Experimental results

Q: What thermal conductivity has been measured for ThO2 (polycrystal, recommended, 99.5% pure, 98% dense, 350 K)?
A: 0.12 W/(cm K).

Task: give the experimental result for TiC (298.2 K).
Answer: thermal conductivity 0.32 W/(cm K)

Q: What thermal conductivity has been measured for Nd (P63/mmc, approximately A3 (hexagonal))?
A: 0.16 W/(cm K).

Task: give the experimental result for La2Be2O5 (monoclinic, Nd-doped laser crystal).
Answer: thermal conductivity 0.05 W/(cm K)

Q: What thermal conductivity has been measured for Be (hexagonal, 298 K)?
A: 2.2 W/(cm K).

Q: What thermal conductivity has been measured for Be (76 K)?
A: 18 W/(cm K).

Q: What thermal conductivity has been measured for Pt (Fm-3m, fcc, 273 to 373 K)?
A: 0.73 W/(cm K).

Q: What thermal conductivity has been measured for Al2O3 (α, rhombohedral, averaged over crystal directions, 390 K)?
A: 0.24 W/(cm K).

Q: What thermal conductivity has been measured for In0.65Ga0.35As0.79P0.21 (300 K)?
A: 0.037 W/(cm K).

Q: What thermal conductivity has been measured for SiO2 (α-quartz, along c, 400 K)?
A: 0.076 W/(cm K).

Q: What thermal conductivity has been measured for ZrSiO4 (ceramic, zircon)?
A: 0.05 W/(cm K).

Q: What thermal conductivity has been measured for GaSb (F-43m, zincblende, 300 K)?
A: 0.32 W/(cm K).

Task: give the experimental result for MnO (Verneuil-grown, unannealed, 310 K).
Answer: thermal conductivity 0.1 W/(cm K)

Q: What thermal conductivity has been measured for Cu (99.999% pure, 4 K)?
A: 70 W/(cm K).

Task: give the experimental result for Tl (273 K).
Answer: thermal conductivity 0.51 W/(cm K)

Task: give the experimental result for K (298 K).
Answer: thermal conductivity 0.9 W/(cm K)

Q: What thermal conductivity has been measured for CdSe (300 K)?
A: 0.063 W/(cm K).

Q: What thermal conductivity has been measured for CdTe?
A: 0.083 W/(cm K).

Task: give the experimental result for Gd (P63/mmc, hcp, 300 K).
Answer: thermal conductivity 0.11 W/(cm K)

Task: give the experimental result for CdTe (n-type, 300 K).
Answer: thermal conductivity 0.075 W/(cm K)

Q: What thermal conductivity has been measured for CaO (ceramic, 91% dense (8.75% porosity), 673.2 K)?
A: 0.084 W/(cm K).

Task: give the experimental result for Au (Fm-3m, fcc).
Answer: thermal conductivity 3 W/(cm K)

Task: give the experimental result for HgTe (3e+17 carriers per cm³, total, n-type, 300 K).
Answer: thermal conductivity 0.027 W/(cm K)

Q: What thermal conductivity has been measured for Al2O3 (sapphire, 373 K)?
A: 0.25 W/(cm K).

Q: What thermal conductivity has been measured for MnO (Verneuil-grown, unannealed, 200 K)?
A: 0.1 W/(cm K).

Task: give the experimental result for UN (94.5% dense sample, corrected to theoretical density, 573.2 K).
Answer: thermal conductivity 0.15 W/(cm K)

Task: give the experimental result for Eu (provisional value, 273.2 K).
Answer: thermal conductivity 0.14 W/(cm K)

Task: give the experimental result for KH2PO4 (along c, 75.7 K).
Answer: thermal conductivity 0.062 W/(cm K)

Task: give the experimental result for Al2O3 (ceramic, alumina substrate, 300 K).
Answer: thermal conductivity 0.35 W/(cm K)

Task: give the experimental result for Pb (fcc, 298 K).
Answer: thermal conductivity 0.38 W/(cm K)

Q: What thermal conductivity has been measured for BN (cubic, 300 K)?
A: 6 W/(cm K).

Q: What thermal conductivity has been measured for Fe (99.998+% pure, 900 K)?
A: 0.38 W/(cm K).